Cadmium indium sulfide (CdIn₂S₄) is a semiconductor. Its forbidden gap is approximately 2.28 eV. Cadmium metastannate (CdSnO₃)'s forbidden gap is 3.0 eV. Cadmium chromium selenide has a 1.3 eV forbidden gap. Cadmium(II) selenide (CdSe) has a 1.74 eV forbidden gap.